Measured properties

Experiments find that CuNCS (β, for Cu-N) has a bond length of 1.9 Å.

Experiments find that Pb3O4 (P42/mbc, powder, minium, tetragonal, Pb(IV) site, shortest, for Pb-O, 298 K) has a bond length of 2.1 Å.

Experiments find that UPt2Si2 (P4/nmm, CaBe2Ge2 type, shorter of two U-Pt distances, for U-Pt) has a bond length of 3.2 Å.

Experiments find that K2Mo8O16 (Mo(2)-O(4), distorted clusters, for Mo-O) has a bond length of 2.1 Å.

Experiments find that KZnBr3(H2O)2 (P212121, β, shortest of three Zn-Br distances, for Zn-Br) has a bond length of 2.4 Å.

Experiments find that MnSb (Mn-Mn spacing, equal to c/2, for Mn-Mn, along c) has a bond length of 2.9 Å.

Experiments find that Pd17Se15 (cP64, Pd(2)-Pd(3), for Pd-Pd) has a bond length of 2.8 Å.

Experiment gives Mn5Ge3 (average over nearest Ge shell, for Mn-Ge) a bond length of 2.5 Å.